CuO (for Cu-O) | experimental | bond length 1.947 Å
Cu0.284Cr0.656Fe2.060O4 (Fd-3m, powder, spinel, mean over mixed cations on tetrahedral A site, for A-O, 298 K) | experimental | bond length 1.89 Å
BP (F-43m, zincblende, from lattice constant, for B-P, 298 K) | experimental | bond length 1.965 Å
Pr2Mn17C1.77 (R-3m, Th2Zn17 type, for Mn-C) | experimental | bond length 1.935 Å
Se (orthorhombic (Se7 rings), average, for Se-Se) | experimental | bond length 2.36 Å
Ba2CoF6 (shorter bonds of elongated octahedron, for Co-F) | experimental | bond length 2.05 Å
ErMo6S8 (rhombohedral, intracluster d1, longer Mo-Mo bond in Mo6 octahedron, for Mo-Mo) | experimental | bond length 2.713 Å
Tl2O3 (mean of three different Tl-O distances, for Tl-O) | experimental | bond length 2.26 Å
Ca3Fe2Si3O12 (Ia-3d, andradite, mean over SiO4 tetrahedron, for Si-O) | experimental | bond length 1.643 Å
YbCl2 (SrI2 type, mean over seven neighbours, for Yb-Cl) | experimental | bond length 2.84 Å
Fe3O4 (Fd-3m, spinel, tetrahedral A site, for Fe-O) | experimental | bond length 1.883 Å
Nd0.09Tm0.91NiO3 (P21/c, powder, monoclinic perovskite, shortest Ni-O, Ni2-O1, for Ni-O, 295 K) | experimental | bond length 1.892 Å
YAsO4 (for Y-O) | experimental | bond length 2.3 Å
SiO2 (α-quartz, long bond, for Si-O) | experimental | bond length 1.62 Å
Nb3Ge (Pm-3n, A15, for Nb-Nb) | experimental | bond length 2.58 Å
Cs3Cr2Br9 (terminal halogen, for Cr-Br) | experimental | bond length 2.417 Å